As measured, Zr0.8Nb0.2 (Im-3m, bcc, 300 K) is found to have an elastic constant C11 of 116 GPa.
As measured, GaP (cubic) is found to have an elastic constant C11 of 140 GPa.
As measured, Y3Al5O12 (garnet) is found to have an elastic constant C11 of 332 GPa.
As measured, NaI (293 K) is found to have an elastic constant C11 of 29 GPa.
As measured, Al2U is found to have an elastic constant C11 of 170 GPa.
As measured, Sn (white, 198 K) is found to have an elastic constant C11 of 76 GPa.
As measured, RbBr (Fm-3m, rock-salt, 300 K) is found to have an elastic constant C11 of 32 GPa.
As measured, LuNi2B2C (77 K) is found to have an elastic constant C11 of 294 GPa.
As measured, CaF2 (195 K) is found to have an elastic constant C11 of 168 GPa.
As measured, CaF2 is found to have an elastic constant C11 of 164 GPa.
As measured, WC (P-6m2, α-WC) is found to have an elastic constant C11 of 720 GPa.
CuCl (cubic) was studied experimentally, and its elastic constant C11 equals 46 GPa.
MgSiO3 (orthorhombic perovskite, 298 K) was studied experimentally, and its elastic constant C11 equals 515 GPa.
Be3Al2Si6O18 (beryl, 298 K) was studied experimentally, and its elastic constant C11 equals 278 GPa.
As measured, V (bcc) is found to have an elastic constant C11 of 232 GPa.
Mg (hexagonal, 298 K) was studied experimentally, and its elastic constant C11 equals 59 GPa.